Values from experiment

[measured] PtS (298 K): formation enthalpy = -20.18 kcal/mol